Reported measurements

- AlOOH (diaspore, Pbnm setting): unit cell (experimental) a = 4.401 Å, b = 9.425 Å, c = 2.845 Å
- CaZn(CO3)2 (R-3, minrecordite): unit cell (experimental) a = 4.818 Å, c = 16.029 Å
- AuIn (pseudo-orthorhombic, cell angles 90.54, 90.00, 90.17 deg): unit cell (experimental) a = 4.29 Å, b = 10.57 Å, c = 3.55 Å
- LuVO4 (I41/amd, zircon): unit cell (experimental) a = 7.026 Å, c = 6.231 Å
- BaAg2SnSe4 (powder): unit cell (experimental) a = 7.07 Å, b = 7.45 Å, c = 8.29 Å
- Sr2Er8Si6O26 (apatite): unit cell (experimental) a = 9.36 Å, c = 6.81 Å
- Pb6CrCl6O6(H2O)2 (R-3, yedlinite): unit cell (experimental) a = 12.868 Å, c = 9.821 Å
- As4O6 (Fd-3m, D6_1 type (cubic)): unit cell (experimental) a = 11.05 Å
- GeP (SiAs type): unit cell (experimental) a = 15.14 Å, b = 3.638 Å, c = 9.19 Å
- FeIn2S4 (Fd-3m, spinel, 298 K): unit cell (experimental) a = 10.62 Å
- Zn3(PO4)2 (monoclinic): unit cell (experimental) a = 15.006 Å, b = 5.635 Å, c = 8.183 Å
- Fe2TiO5 (pseudobrookite, Cmcm setting, 1293 K): unit cell (experimental) a = 3.741 Å, b = 9.895 Å, c = 10.149 Å
- Ba8.00Ga15.80Cu0.020Sn30.11 (I-43m, 3.3e+19 carriers per cm³, type-VIII clathrate, n-type, 300 K): unit cell (experimental) a = 11.598 Å
- MnNi (β, cI2): unit cell (experimental) a = 2.98 Å
- Sr10Al6O19 (monoclinic): unit cell (experimental) a = 35.582 Å, b = 7.846 Å, c = 15.748 Å
- NH4Cl (α, CsCl type): unit cell (experimental) a = 3.87 Å
- F (α, below -227.6 °C): unit cell (experimental) a = 5.5 Å, c = 7.28 Å
- Gd5Ge2Si1.2Sn0.8 (powder, Gd5Si4 type, orthorhombic type I, 100 K): unit cell (experimental) a = 7.567 Å, b = 14.903 Å, c = 7.866 Å
- ZrC0.957 (Fm-3m, NaCl type, 771 K): unit cell (experimental) a = 4.698 Å
- Ti2(SO4)3 (R-3): unit cell (experimental) a = 8.44 Å, c = 21.95 Å
- ZnS (P63mc, wurtzite): unit cell (experimental) a = 3.835 Å, c = 6.268 Å
- FePSe3 (R3, FePSe3 type): unit cell (experimental) a = 6.262 Å
- MnAl4: unit cell (experimental) a = 28.41 Å, c = 12.39 Å
- Ti2AlN0.82 (hexagonal H phase): unit cell (experimental) a = 2.987 Å, c = 13.622 Å
- Al77.5Co22.5 (decagonal quasicrystal, rounded period along tenfold axis, along c): unit cell (experimental) c = 16 Å
- B (α-rhombohedral, hexagonal axes): unit cell (experimental) a = 4.908 Å, c = 12.567 Å
- K2Zr7Cl18 (R-3, rhombohedral): unit cell (experimental) a = 9.499 Å, c = 25.88 Å
- NaBeSb (P63/mmc, Ni2In type): unit cell (experimental) a = 4.144 Å, c = 9.32 Å
- Yb2Si2O7 (keiviite-(Yb), thortveitite type, natural mineral, some Y substitution): unit cell (experimental) a = 6.84 Å, b = 8.916 Å, c = 4.745 Å
- Si3N4 (Fd-3m, powder, γ): unit cell (experimental) a = 7.8 Å
- MoO3: unit cell (experimental) b = 13.8 Å, c = 3.7 Å
- Pd3Sn2 (P63/mmc, stannopalladinite): unit cell (experimental) a = 4.39 Å, c = 5.655 Å